Experimental results

Task: give the experimental result for LaFe11.6Si1.4 (bulk, not porous, 300 K).
Answer: thermal conductivity 9.7 W/(m K)

Q: What thermal conductivity has been measured for Na2Al2Si3O10(H2O)2 (polycrystal, natrolite, 298 K)?
A: 2 W/(m K).